Values from experiment

formula & method & quadrupole splitting [mm/s] \\
\hline
Tm3Fe5O12 (garnet, 169Tm, c-site, for Tm) & experiment & 14 \\
Fe2Nb (polycrystal, ε, hexagonal Laves phase, site 2, minority Fe site, for Fe, 300 K) & experiment & 0.43 \\
Eu0.8Gd0.2FeO3 (for Fe, 298 K) & experiment & 0.06 \\
LaFe4P12 (Im-3, filled skutterudite, for Fe, 77 K) & experiment & 0.33 \\
Ti0.95Fe0.05O2 (P42/mnm, powder, rutile, Fe3+ doublet, mechanically alloyed TiO2 + Fe2O3, for Fe, 298 K) & experiment & 0.66 \\
Ce3Fe25.0Cr4.0 (Fe site group 5 of 5, for Fe, 4.2 K) & experiment & 0.03 \\
FeOOH (akaganeite, for Fe, 300 K) & experiment & 0.62 \\
AuSe (powder, α, Au(I) site, alternative nested doublet fit, for Au) & experiment & 5.6 \\
Ca1.1Mg0.5Fe0.3Mn0.1(CO3)2 (ankerite, octahedral Fe2+, for Fe, 298 K) & experiment & 1.5 \\
FeCO3 (R-3c, powder, siderite, natural mineral in iron ore, for Fe, 300 K) & experiment & 1.8 \\
Fe9O3(Si6O17)(OH)5 (P21/c, deerite, Fe2+-Fe3+ electron exchange doublet; natural sample, minor Mg, Al, for Fe, 375 K) & experiment & 1 \\
Fe2Nb (P63/mmc, C14, for Fe, 4.2 K) & experiment & 0.37 \\
Fe2Mg0.1Al0.1Si4O10(OH)2 (pyrophyllite, octahedral Fe3+, 85% of area, for Fe, 298 K) & experiment & 0.18 \\
Nb6Sn5 (for Sn) & experiment & 1.1 \\
FeTiO3 (for Fe, 4.2 K) & experiment & 1.4 \\
KAl3Si3O10(OH)2 (muscovite, Fe3+ impurity, cis octahedral site, for Fe, 78 K) & experiment & 0.74 \\
Al6Fe (for Fe) & experiment & 0.29 \\
Th7Ni2.5Fe0.5 (for Fe, 298 K) & experiment & 0.42 \\
Co2Si (orthorhombic, 57Fe probe, average over two Co sites, for Fe) & experiment & 0.46 \\
FeO(OH) (goethite, magnetically ordered state, for Fe, 298 K) & experiment & 0.26 \\
BaFe10.5Mn1.5O19 (powder, hexaferrite, 12k site, component 1, magnetic sextet, for Fe, 300 K) & experiment & 0.41 \\
ErRh4B4 (dilute 57Co/57Fe impurity, about 100 ppm, sample B, for Fe, 0.38 K) & experiment & 0.49 \\
ZnS (P63mc, wurtzite, 1-5% Fe impurity, doublet, for Fe, 300 K) & experiment & 0.56 \\
FeSO4(H2O) (szomolnokite, minor mineral in coal sample, for Fe, 298 K) & experiment & 2.7 \\
Dy2FeSbO7 (Fd-3m, powder, pyrochlore, for Fe, 298 K) & experiment & 0.93 \\
Eu0.4Gd0.6FeO3 (for Fe, 298 K) & experiment & 0.03 \\
TeBr4 (for Te, 80 K) & experiment & 5 \\
BaFeSi4O10 (gillespite, square-planar Fe2+, for Fe, 298 K) & experiment & 0.51 \\
Sn2S3 (ottemannite, Sn2+ site, for Sn, 298 K) & experiment & 0.95 \\
Li0.5FePS3 (Fe(A) site, as in host, for Fe, 298 K) & experiment & 1.6 \\
FeNb0.8W0.2O4 (Fe2+ doublet, for Fe, 300 K) & experiment & 1.5 \\
KSnCl3(H2O) (for Sn, 80 K) & experiment & 0.91 \\